- GaN (bulk): electron mobility (measured) 1000 cm²/(V s)
- GaP (F-43m, zincblende, 300 K): electron mobility (measured) 150 cm²/(V s)
- ZnO (film, 1.4e+16 carriers per cm³, nominally undoped, two-step high-temperature PLD on c-sapphire, in the basal plane, Hall, 300 K): electron mobility (measured) 60 cm²/(V s)
- SnO2 (highest low-temperature value, vapour-grown bulk crystal, Hall, 45 K): electron mobility (measured) 13500 cm²/(V s)
- ScN (1.1e+20 carriers per cm³, n-type, after annealing in Mg vapour at 1000 C, Hall): electron mobility (measured) 158 cm²/(V s)
- GaAs (290 K): electron mobility (measured) 6800 cm²/(V s)
- Sn (Fd-3m, α (grey tin, diamond structure), 100 K): electron mobility (measured) 30000 cm²/(V s)
- InP (n-type, Si-implanted layer, 1.8e17 cm-3 Si, annealed, second ingot, Hall, 300 K): electron mobility (measured) 2660 cm²/(V s)
- InP (sphalerite, 298 K): electron mobility (measured) 4600 cm²/(V s)
- InSb (F-43m, sphalerite): electron mobility (measured) 100000 cm²/(V s)
- GaAs (film, 1e+14 carriers per cm³, n-type, Si-doped, MBE epilayer, Nd-Na about 1e14, Hall, 77 K): electron mobility (measured) 147000 cm²/(V s)
- Hg0.82Cd0.18Te (film, 1.2e+15 carriers per cm³, n-type, MBE-grown, Hall, 77 K): electron mobility (measured) 185000 cm²/(V s)
- PbS (Fm-3m, halite, 298 K): electron mobility (measured) 600 cm²/(V s)
- CdS (F-43m, sphalerite): electron mobility (measured) 20 cm²/(V s)
- CdTe (film, 2e+16 carriers per cm³, n-type, In-doped, MBE epilayer, Hall, 300 K): electron mobility (measured) 600 cm²/(V s)
- PbTe (polycrystal, 1.2e+19 carriers per cm³, n-type, halogen-doped, hot-pressed, Hall, 298 K): electron mobility (measured) 221 cm²/(V s)
- InAs (F-43m, cubic ZnS, light-mass electrons, 300 K): electron mobility (measured) 33000 cm²/(V s)
- GaAs (4.3e+17 carriers per cm³, n-type, Hall): electron mobility (measured) 3600 cm²/(V s)
- InP (film, 1e+19 carriers per cm³, Se-doped n-type LPE layer, Hall, 77 K): electron mobility (measured) 1064 cm²/(V s)
- PbTe (7.2e+19 carriers per cm³, n-type, Bi-doped, 0.87 at. %, Hall, 77 K): electron mobility (measured) 356 cm²/(V s)
- SiC (F-43m, 1e+16 carriers per cm³, 3C, n-type, donor doping 1e16 cm-3, 300 K): electron mobility (measured) 750 cm²/(V s)
- In2O3 (film, 1.2e+21 carriers per cm³, Sn-doped (ITO), laser-irradiated, deposited at 400 C, Hall): electron mobility (measured) 47 cm²/(V s)
- InP (polycrystal, undoped n-type, best value, carriers below 5e15 cm-3 in most of ingot, Hall, 77 K): electron mobility (measured) 63000 cm²/(V s)
- Ar (solid, zero-field limit, drift, 83 K): electron mobility (measured) 1000 cm²/(V s)
- SiC (R3m, 1e+17 carriers per cm³, 15R, 100 K): electron mobility (measured) 1800 cm²/(V s)
- GaAs (weak doping, drift, 300 K): electron mobility (measured) 8000 cm²/(V s)
- InP (film, 5.1e+14 carriers per cm³, undoped, 3 um GSMBE layer, Hall, 77 K): electron mobility (measured) 62600 cm²/(V s)
- Si (amorphous, film, amorphous silicon, trap-limited in tail states, 290 K): electron mobility (measured) 0.08 cm²/(V s)
- GaAs (F-43m, zincblende, highest reported, liquid-phase epitaxial material, 77 K): electron mobility (measured) 244000 cm²/(V s)
- GaAs (5e+14 carriers per cm³, n-type, Bridgman-grown, approximate, 298 K): electron mobility (measured) 8000 cm²/(V s)
- EuB6 (ceramic, hot-pressed, zero porosity, single-band model, Hall, 298 K): electron mobility (measured) 59.3 cm²/(V s)
- B (R-3m, β-B): electron mobility (measured) 1 cm²/(V s)